Experiments find that ZnP2 (β, monoclinic) has a Debye temperature of 288 K.
Experiments find that Zr (from measurements near half the Debye temperature) has a Debye temperature of 240 K.
Experiment gives Dy (calorimetric) a Debye temperature of 210 K.
Experiments find that C (Fd-3m, diamond, from T^3 law near 0 K, calorimetric) has a Debye temperature of 2230 K.
Experiment gives C (Fd-3m, diamond, 300 K) a Debye temperature of 1862 K.
Experiments find that La (P63/mmc, α, A3') has a Debye temperature of 151 K.
Experiment gives LaSe (Fm-3m, NaCl type, from specific heat at helium temperatures, calorimetric) a Debye temperature of 231 K.
Experiment gives Zn (Debye curve fitted where Cm = half of 3R, calorimetric) a Debye temperature of 234 K.
Experiments find that Cd (hexagonal) has a Debye temperature of 172 K.
Experiments find that Rh17S15 (calorimetric) has a Debye temperature of 424 K.
Experiment gives Mg (calorimetric) a Debye temperature of 320 K.
Experiment gives Pd (fcc, calorimetric, 298 K) a Debye temperature of 275 K.